Li2SO4(H2O)1 (monoclinic, 298 K) by measurement -> piezoelectric coefficient d36 3.34 pC/N